Table 4. Gap of some solids
Material	$E_g$ (eV)
CaBi2Nb2O9	3.46
Ca3Al2Ge3O12	6.0